Laboratory data

- Cd2.8Bi8.1S15 (pavonite homologue N=2,3): unit cell (lab-measured) a = 13.11 Å, b = 3.99 Å, c = 24.71 Å
- BaFe0.455Nb0.455Ti0.09O3 (ceramic, monoclinic, 298 K): unit cell (lab-measured) a = 4.035 Å
- Zr0.93Mg0.07O1.93 (powder, tetragonal, pseudo-cubic fluorite-type cell, nominal composition, calcined at 950 C, 14% monoclinic also present): unit cell (lab-measured) a = 5.097 Å, c = 5.142 Å
- MoBe2 (hexagonal): unit cell (lab-measured) a = 4.439 Å, c = 7.295 Å
- NpN (Fm-3m, NaCl type): unit cell (lab-measured) a = 4.897 Å
- SiO2 (Fd-3m, high cristobalite (cubic), high-temperature form, called alpha in source): unit cell (lab-measured) a = 7.13 Å
- CdMn2O4 (I41/amd): unit cell (lab-measured) a = 5.832 Å, c = 9.754 Å
- HfNi (CrB type (Bf)): unit cell (lab-measured) a = 3.22 Å, b = 9.82 Å, c = 4.12 Å
- Cu2SnS3 (polycrystal, monoclinic): unit cell (lab-measured) a = 6.656 Å, b = 11.525 Å, c = 6.658 Å
- Ba0.9Er0.1TiO3 (film, tetragonal perovskite, sol-gel film on SiO2/Si, annealed at 700 °C, 298 K): unit cell (lab-measured) a = 4 Å, c = 4.007 Å
- (PNCl2)4 (P42/n, metastable tetragonal): unit cell (lab-measured) a = 10.844 Å, c = 5.961 Å
- Sn3Pb6Sb3FeS16 (potosiite, pseudo-tetragonal subcell, triclinic): unit cell (lab-measured) b = 5.938 Å
- LuFeCoO4 (R-3m, (1,1)-type): unit cell (lab-measured) a = 3.421 Å
- TiCr2 (Fd-3m, C15): unit cell (lab-measured) a = 6.993 Å
- Co(OH)2 (brucite type): unit cell (lab-measured) a = 3.17 Å
- KCN (Fm-3m, NaCl type): unit cell (lab-measured) a = 6.527 Å